Measured properties

- CsCoCl3(H2O)2: magnetic order (measured) antiferromagnetic
- CeAl (weak field, metamagnetic, non-collinear): magnetic order (measured) antiferromagnetic